Values from experiment

[experimental] Cu (70 K): linear thermal expansion coefficient = 7.05 10⁻⁶/K
[experimental] TaSi2 (hexagonal): linear thermal expansion coefficient = 9.5 10⁻⁶/K
[experimental] KBr (521 K): linear thermal expansion coefficient = 44.5 10⁻⁶/K
[experimental] Al2O3 (ceramic, representative engineering ceramic): linear thermal expansion coefficient = 7.4 10⁻⁶/K
[experimental] Zn(CN)2 (Pn-3m, mean linear coefficient, 100 to 400 K): linear thermal expansion coefficient = -16 10⁻⁶/K
[experimental] NbZr(PO4)3 (73 to 1473 K): linear thermal expansion coefficient = -2.07 10⁻⁶/K
[experimental] Al2SiO5 (sillimanite, 293 K): linear thermal expansion coefficient = 6.58 10⁻⁶/K
[experimental] SiC (ceramic, mean up to the stated temperature): linear thermal expansion coefficient = 5.5 10⁻⁶/K
[experimental] Na2CaTh(Si8O20) (cubic, 298 K): linear thermal expansion coefficient = 3 10⁻⁶/K
[experimental] MnSiO3 (pyroxmangite, along b, 297 to 1073 K): linear thermal expansion coefficient = 13.8 10⁻⁶/K
[experimental] Al2O3 (R-3c, ceramic, α, 99.9% pure, 3.96 g/cm3, grain size 1-6 um, 298 to 1273 K): linear thermal expansion coefficient = 8.3 10⁻⁶/K
[experimental] Hf2InC (211 MAX phase, along a): linear thermal expansion coefficient = 7.2 10⁻⁶/K
[experimental] LiF (323 K): linear thermal expansion coefficient = 34.8 10⁻⁶/K
[experimental] Nb (Im-3m, A2, 293 to 573 K): linear thermal expansion coefficient = 7.5 10⁻⁶/K
[experimental] V2AsC (average over a and c axes): linear thermal expansion coefficient = 9.5 10⁻⁶/K
[experimental] ZrV1.6P0.4O7 (Pa-3, ceramic, cubic 1x1x1, mean, above transition to negative expansion, 372 to 750 K): linear thermal expansion coefficient = -4.33 10⁻⁶/K